Reported measurements

- MnNi0.92GeIn0.08 (for Ge-Ni, 298 K): bond length (experimental) 2.36 Å